Measured properties

- HfMn (Fd-3m, Ti2Ni type): unit cell (experimental) a = 11.812 Å
- Mg (P63/mmc, hcp): unit cell (experimental) a = 3.22 Å, c = 5.23 Å
- EuBe13 (Fm-3c, NaZn13 type): unit cell (experimental) a = 10.288 Å
- Y2.9La0.1Ga0.6Fe4.4O12 (Ia-3d, garnet): unit cell (experimental) a = 12.372 Å